- Al2O3 (ceramic, sintered substrate, rounded value): static permittivity (experimental) 9
- PbSe (from infrared, 298 K): static permittivity (experimental) 280
- SnTe (298 K): static permittivity (experimental) 1770
- BaSO4 (barytes, along a): static permittivity (experimental) 7.7
- LiF (1 kHz to 10 GHz, 298 K): static permittivity (experimental) 9.1
- CuCl (cubic (-43m), clamped): static permittivity (experimental) 7.7
- Al2O3 (film, sputtered): static permittivity (experimental) 10
- Ag3AsS3 (proustite, unclamped, 20 MHz, in the basal plane, 298 K): static permittivity (experimental) 16
- PbZrO3 (ceramic, 298 K): static permittivity (experimental) 80
- BaTiO3 (film, at 1 GHz, approximate, epitaxial (100) film on LaAlO3): static permittivity (experimental) 400
- Bi1.5ZnNb1.5O7 (Fd-3m, film, cubic pyrochlore, fired at 750 °C, at or below 1 MHz): static permittivity (experimental) 150
- BN (polycrystal, pyrolytic, textured, along c, 300 K): static permittivity (experimental) 3.4
- Mg3Si4O10(OH)2 (talc, microwave or radio frequency): static permittivity (experimental) 5
- Nb2O5 (amorphous): static permittivity (experimental) 40
- PbZr0.52Ti0.48O3 (ceramic, doped 2.0 mol% Nb, sintered density 7.70 g/cm3): static permittivity (experimental) 1700
- AlN: static permittivity (experimental) 8.1
- LiTaO3 (constant stress (unclamped), in the basal plane): static permittivity (experimental) 51
- LiTaO3 (in the basal plane): static permittivity (experimental) 54
- CaSO4(H2O)2 (gypsum, radio frequencies, along c): static permittivity (experimental) 5.4
- B2O3 (amorphous, trace sodium oxide impurity): static permittivity (experimental) 3.2
- SiO2 (amorphous, fused quartz): static permittivity (experimental) 3.8
- Al2O3 (amorphous, film, approximate): static permittivity (experimental) 10
- PbTe (Fm-3m, rock-salt): static permittivity (experimental) 425
- Ba2NaNb5O15 (orthorhombic, clamped, along c): static permittivity (experimental) 32
- Al2O3 (film, at 1 MHz, RF sputtered at 150 C, Al:O 0.68): static permittivity (experimental) 10
- BaTiO3 (tetragonal, in the basal plane): static permittivity (experimental) 4100
- Zn1.1Ti0.017Zr0.083Fe1.8O4 (α): static permittivity (experimental) 42
- Y2BaZnO5 (ceramic, at 10 GHz): static permittivity (experimental) 15
- La(Zn0.5Ti0.5)O3 (P21/c, ceramic, monoclinic perovskite, B-site ordered, microwave frequency): static permittivity (experimental) 34
- Si3N4 (amorphous, film, reactively sputtered film, at 10 kHz): static permittivity (experimental) 6.5
- Sr(Al0.5Ta0.5)O3 (cubic, ordered): static permittivity (experimental) 12
- Pb0.97Nd0.02Zr0.54Ti0.46O3 (ceramic): static permittivity (experimental) 1600